Reported measurements

[experimental] Zn (573 K): thermal conductivity = 103 W/(m K)
[experimental] Rh (fcc, 293 K): thermal conductivity = 151 W/(m K)
[experimental] BeO (ceramic, α, ~99% BeO, 3.008 g/cm3, 1073 K): thermal conductivity = 29 W/(m K)
[experimental] HfC: thermal conductivity = 22 W/(m K)
[experimental] Ba8Si46 (Pm-3n, type-I clathrate, 298 K): thermal conductivity = 1.7 W/(m K)
[experimental] SiO2 (amorphous, fused silica, 800 K): thermal conductivity = 2.17 W/(m K)
[experimental] H2O (ice, 273 K): thermal conductivity = 2.3 W/(m K)
[experimental] Tb (hcp, 298 K): thermal conductivity = 11 W/(m K)
[experimental] Si3N4 (hexagonal, 1273 K): thermal conductivity = 6.58 W/(m K)
[experimental] Ni (polycrystal, 99.9% Ni, annealed, 298 K): thermal conductivity = 83 W/(m K)
[experimental] Cu (811 K): thermal conductivity = 358 W/(m K)
[experimental] P (Cmce, film, black, orthorhombic, thickness above 15 nm, along armchair): thermal conductivity = 20 W/(m K)
[experimental] CaSO4(H2O)2 (gypsum, natural gypsum, 273 K): thermal conductivity = 1.3 W/(m K)
[experimental] Al (A5L conductor grade, 273.15 K): thermal conductivity = 202 W/(m K)
[experimental] Au (373 K): thermal conductivity = 294.3 W/(m K)
[experimental] KY(WO4)2 (along b, 152 K): thermal conductivity = 4.8 W/(m K)
[experimental] CaCO3 (R-3c, calcite, in the basal plane, 300 K): thermal conductivity = 4.5 W/(m K)
[experimental] Ca (300 K): thermal conductivity = 180 W/(m K)
[experimental] TiO2 (ceramic, 0% porosity, 473 K): thermal conductivity = 5.02 W/(m K)
[experimental] As (α, 300 K): thermal conductivity = 50 W/(m K)
[experimental] U0.8Pu0.2N (2000 K): thermal conductivity = 20.1 W/(m K)
[experimental] HfH1.72 (delta, bulk, from measured thermal diffusivity and heat capacity; same value stated for H/Hf 1.62 to 1.72, 298 K): thermal conductivity = 23 W/(m K)
[experimental] ZnO (P63mc, wurtzite, 300 K): thermal conductivity = 60 W/(m K)
[experimental] HfC: thermal conductivity = 22.15 W/(m K)